Experimental results

composition, source, unit cell
"NH4Br (Fm-3m, rock salt, above 411 K)", experimental, a = 6.91 Å
"CuSbS2 (wolfsbergite, Pnma setting)", experimental, "a = 6.01 Å, b = 3.78 Å, c = 14.46 Å"
"Cu2FeSn3S8 (rhodostannite, tetragonal)", experimental, c = 10.33 Å
BaC2 (C11 type), experimental, "a = 4.4 Å, c = 7.06 Å"
"K1.50Al11.0O17.25 (P63/mmc, β-alumina)", experimental, "a = 5.598 Å, c = 22.732 Å"
"Fe0.65Mn0.262Al0.075C0.01Cu0.003 (Fm-3m, polycrystal, fcc austenite, 298 K)", experimental, a = 3.636 Å
"SrBi8Ti7O27 (ceramic, Bi4Ti3O12-SrBi4Ti4O15 intergrowth)", experimental, c = 36.92 Å
LiAl(PO4)(OH) (montebrasite), experimental, "a = 6.713 Å, b = 7.708 Å, c = 7.019 Å"
VO(H2PO4)2(H2O), experimental, "a = 12.046 Å, b = 8.147 Å, c = 7.548 Å"
"Si(V0.9Cr0.1)3 (Pm-3n, A15)", experimental, a = 4.697 Å
La9.333(SiO4)6O2 (P63/m), experimental, "a = 9.713 Å, c = 7.194 Å"
"Ni0.25Mg0.75Al2O4 (Fd-3m, powder, spinel, quenched from 1273 K, 294 K)", experimental, a = 8.075 Å
"Hg3Zr (Pm-3m, ordered Cu3Au type)", experimental, a = 4.365 Å
"Sm0.4Zr0.6Fe10Si2 (I4/mmm, powder, ThMn12 type, nominal composition)", experimental, "a = 8.36 Å, c = 4.735 Å"
"La0.67Ba0.33Mn0.96Ni0.04O3 (ceramic, orthorhombic perovskite)", experimental, "a = 5.515 Å, b = 7.806 Å, c = 5.533 Å"
SnIn4S8 (cubic), experimental, a = 10.751 Å